Measured properties

| composition | saturation moment per atom [μB], experimental |
|---|---|
| Sr2FeMoO6 (film, double perovskite, film on SrTiO3) | 0.328 |
| GdOs2 | 2.24 |
| BaFe12O19 (hexagonal) | 0.622 |
| PbFe12O19 (M-type hexaferrite) | 0.581 |
| Ni (crystalline element) | 0.6 |
| La0.64Pb0.36MnO3 (orthorhombic perovskite, along [100]) | 0.62 |
| La0.65Sr0.35MnO3 (measured at 90 K, not extrapolated to 0 K, 90 K) | 0.732 |
| BiMnO3 (film, monoclinic perovskite) | 0.44 |
| Tb0.37Y2.63Fe5O12 (garnet, spontaneous, extrapolated to zero field, along [100], 1.5 to 10 K) | 0.122 |
| Co0.1Ni0.6Fe2.3O4 (Fd-3m, spinel, 10 K) | 0.4234 |
| Y3Co5Ni8B2 | 0.202 |
| Co (298 K) | 1.71 |
| Y3Fe5O12 (Ia-3d, garnet, 0 K) | 0.251 |
| ErCo1.5Al0.5 (Fd-3m, C15) | 2.2 |
| Co (0 K) | 1.716 |
| TbCoAl (P63/mmc, MgZn2 type) | 2.14 |
| Co2FeSi (Fm-3m, full Heusler) | 1.48 |
| MnAu4 (I4/m, Ni4Mo type, extrapolated to 0 K, 0 K) | 0.83 |
| GdNi2 (amorphous, film, 4.2 K) | 2.9 |
| Tb3Fe5O12 (Ia-3d, garnet, above field-induced transitions (about 104 kOe), extrapolated to zero internal field; [001] is not the easy axis, along [001], 4.2 K) | 0.79 |
| Ba2Co2Fe28O46 (X-type hexaferrite) | 0.59 |
| DyOs2 | 2.24 |
| MnFe2O4 (Fd-3m, spinel, approximate) | 0.657 |
| Ni (low-temperature saturation) | 0.619 |
| MnSi1.7 (weak itinerant magnet) | 0.00444 |
| Gd2Ni7 | 1.406 |
| FePd3 (Pm-3m, Cu3Au type, ordered state, 0 K) | 1.09 |
| Ni (crystalline metal) | 0.6 |
| Ti0.96Co0.04O2 (film, rutile, as-made sputtered film) | 0.0125 |
| MnPt3 (Pm-3m, Cu3Au type, ordered state, 0 K) | 1.01 |
| La0.1Ca0.9MnO3 (weak ferromagnetism, canted antiferromagnet, 5 K) | 0.11 |
| BaFe18O27 (W-type hexagonal ferrite, 0 K) | 0.596 |